{"formula": "Na8Al6Si6O24(OH)2(H2O)2 (P63, at 589 nm, hydroxycancrinite, along c)", "source": "measured", "refractive index": 1.5}
{"formula": "B2O3 (amorphous, vitreous, 287.6 K)", "source": "measured", "refractive index": 1.5}
{"formula": "NaDyF4 (P-6, hexagonal, in the basal plane)", "source": "measured", "refractive index": 1.5}
{"formula": "Rb2Ca2V10O28(H2O)15 (at 589 nm, greatest principal value)", "source": "measured", "refractive index": 1.8}
{"formula": "Cu (at 1550 nm)", "source": "measured", "refractive index": 0.14}
{"formula": "SiO2 (at 589 nm, tridymite, mean index)", "source": "measured", "refractive index": 1.5}
{"formula": "NaCl (at 1555.2 nm, 293 K)", "source": "measured", "refractive index": 1.5}
{"formula": "Ba4.23Na1.77Nb9.77Ti0.23O30 (in the basal plane, 298 K)", "source": "measured", "refractive index": 2.3}